Forbidden gap
- V₂O₃: 0.6 eV
- IrV₂: 0 eV